composition, source, density [g/cm³]
"Sn (Fd-3m, α, diamond)", experimental, 5.8
"KNO3 (orthorhombic (saltpeter), printed as specific gravity, 283.75 K)", experimental, 2.1
"Mo (fibre, from specific gravity)", experimental, 10
"SiC (ceramic, 3C, beta SiC, grain size below 0.1 um)", experimental, 3.2